Values from experiment

composition	Schottky barrier for electrons (measured) [eV]
ZnO (film, with Ni)	0.61
GaAs (n-type, with Pt, 300 K)	0.94
CdS (film, with Au)	0.88
Si (n-type Si, with MnSi)	0.76
SiC (3C, n-type, with Ni)	0.55
Si ((111) face, n-type Si, H-passivated surface, degenerate n-type Bi2Se3 contact, with Bi2Se3)	0.31
Al2O3 (amorphous, film, ALD oxide, Ni/Al2O3/Ni diodes, with Ni)	2.9
ZnSe (with Au)	1.3
Si (n-type, chemically treated surface, with Au)	0.79
Si (n-type, with Cu, 300 K)	0.59
GaAs ((110) face, n-type, clean surface, with Mn)	0.75
GaN (n-type, ideality factor 1.04, with Cu)	1.1
GaAs ((100) face, n-type, approximate, epitaxial contact deposited at 350 C and annealed at about 580 C, with Sc0.3Er0.7As)	1
Mn2V2O7 (film, sputtered Pt, at 0.35 V forward bias, with Pt)	0.45
SiC (P63mc, 4H, with Ti)	1.2
SiC (P63mc, (000-1) face, 6H, n-type, C-face, as-deposited contact, with Ni)	2.2
InP ((110) face, n-type, chemically etched surface, with Al, 300 K)	0.52
GaAs (amorphous Ni-Ta alloy film contact, stable to 350 C, with Ni60Ta40)	0.84
ZnO ((0001) face, O-terminated, n-type, with Au)	0.81
SiC (P63mc, (0001) face, 4H, Si face, zero-field barrier, with Au)	1.8
CdSe (n-type, highest reported value, with Cu, 300 K)	0.33
Si ((111) face, C2H5-terminated n-Si, with Hg)	0.82
GaN (with W)	0.8
In0.53Ga0.47As (typical value, lattice-matched to InP, with Au)	0.2